{"formula": "CoTiO3", "source": "experimental", "Néel temperature [K]": 35.6}
{"formula": "FeO (NaCl type, rhombohedrally distorted)", "source": "experimental", "Néel temperature [K]": 198}
{"formula": "Nd0.45Sr0.55MnO3 (A-type layered)", "source": "experimental", "Néel temperature [K]": 220}
{"formula": "Pb3Fe2WO9", "source": "experimental", "Néel temperature [K]": 383}
{"formula": "NiO (NaCl type)", "source": "experimental", "Néel temperature [K]": 530}
{"formula": "ZnCr2O4 (approximate; magnetic order with structural change)", "source": "experimental", "Néel temperature [K]": 12}
{"formula": "CoF3 (perovskite)", "source": "experimental", "Néel temperature [K]": 460}
{"formula": "CsNiCl3", "source": "experimental", "Néel temperature [K]": 4.6}